Experimental results

Q: What Poisson's ratio has been measured for WC (hexagonal)?
A: 0.23.

Q: What Poisson's ratio has been measured for Al (treated as isotropic solid)?
A: 0.35.

Task: give the experimental result for Ni (polycrystal, commercial purity, Nickel 200, 298 K).
Answer: Poisson's ratio 0.31

Task: give the experimental result for Si.
Answer: Poisson's ratio 0.28

Task: give the experimental result for Si3N4 (ceramic, hot pressed, commercial grade HS-130, 298 K).
Answer: Poisson's ratio 0.22